As measured, ScOCl (FeOCl type) is found to have a unit cell of a = 3.465 Å, b = 3.955 Å, c = 8.178 Å.
Ag15Pb18Sb47S96 (orthorhombic) was studied experimentally, and its unit cell equals b = 19.244 Å, c = 4.248 Å.
As measured, Li2Mg(NH)2 (α, orthorhombic, 298 K) is found to have a unit cell of a = 9.787 Å, b = 4.993 Å, c = 20.15 Å.
As measured, Pd50Al42Ge8 (P213, FeSi type (B20)) is found to have a unit cell of a = 4.87 Å.
As measured, K2SiGe (P-43n, powder) is found to have a unit cell of a = 12.677 Å.
As measured, NiAl2O4 (Fd-3m, spinel, phase in directionally solidified eutectic with NiO) is found to have a unit cell of a = 8.07 Å.
As measured, MnSi (P213, B20 (FeSi type)) is found to have a unit cell of a = 4.548 Å.
Nd2F(AuF4)5 (P41212) was studied experimentally, and its unit cell equals a = 8.27 Å, c = 25.792 Å.
K (Im-3m, bcc) was studied experimentally, and its unit cell equals a = 5.22 Å.
(ZrO2)0.8792(Y2O3)0.1208 (cubic, yttria-stabilized) was studied experimentally, and its unit cell equals a = 5.146 Å.
As measured, VN (cF8) is found to have a unit cell of a = 4.14 Å.
Ag2ZnGeS4 (I-42m, tetragonal) was studied experimentally, and its unit cell equals a = 5.75 Å, c = 10.343 Å.